Laboratory data

Experiment gives Mg2Si (cubic) a melting point of 1085 °C. Experiment gives Co3Si (incongruent) a melting point of 1212 °C. Experiments find that CdMoTeO6 (tetragonal, congruent) has a melting point of 760 °C. Experiments find that V has a melting point of 1905 °C. Experiment gives SbF2Cl3 a melting point of 68 °C. Experiment gives SnI4(S8)2 a melting point of 101 °C. Experiments find that Cu2FeGeS4 (congruent) has a melting point of 990 °C. Experiments find that SnTi3 has a melting point of 1666 °C. Experiment gives AgMg (Pm-3m, B2) a melting point of 820 °C. Experiment gives TlCaCl3 a melting point of 680 °C. Experiments find that Li2CO3 has a melting point of 726 °C. Experiments find that CaCl2(H2O)6 has a melting point of 29.2 °C.